Laboratory data

Q: What bond length has been measured for Ag2SO4 (for Ag-O)?
A: 2.5 Å.

Q: What bond length has been measured for Ca3Al2(SiO4)3 (grossular, mean of six cation-oxygen distances in octahedral site, for Al-O)?
A: 1.924 Å.

Task: give the experimental result for PbMo6S8 (R-3, rhombohedral, shortest intracluster distance, within Mo3 triangle, for Mo-Mo).
Answer: bond length 2.679 Å

Task: give the experimental result for Sr(HSO4)2(H2SO4) (mean S-OH (protonated O) in H2SO4 groups, for S-O).
Answer: bond length 1.534 Å